Experimental results

By experiment, one obtains for NiO a Néel temperature of 524.5 K.
By experiment, one obtains for PbCuSO4(OH)2 (P21/m, linarite) a Néel temperature of 2.8 K.
By experiment, one obtains for UGeTe (I4/mmm, powder, UGeTe type) a Néel temperature of 73 K.
Measurements on UIrGe (Pnma, TiNiSi type) yield a Néel temperature of 16 K.
Measurements on La2CuO4 (Cmce, orthorhombic Cmca, nearly stoichiometric crystal) yield a Néel temperature of 240 K.
By experiment, one obtains for GdS (approximate value) a Néel temperature of 50 K.
By experiment, one obtains for YMnO3 (film, hexagonal, strain-relaxed regions of oxygen-deficient film on Al2O3, coexisting with ferromagnetic phase) a Néel temperature of 36 K.
By experiment, one obtains for Ca2Fe2O5 a Néel temperature of 720 K.